composition & method & unit cell \\
\hline
Cs0.7Na0.3AlSi2O6(H2O)0.3 (Ia-3d, pollucite) & experiment & a = 13.68 Å \\
ThAl3 (P63/mmc, Ni3Sn type) & experiment & a = 6.5 Å \\